Experiments find that Be3Al2Si6O18 (P6/mcc, beryl, green natural crystal, along c, 613.2 K) has a thermal conductivity of 0.049 W/(cm K).